Reported measurements

composition	electron mobility (measured) [cm²/(V s)]
Ge (film, 2.9e+16 carriers per cm³, n-type 0.5 um epitaxial layer on AlAs/GaAs(100), growth initiated at 200 C, Hall, 77 K)	760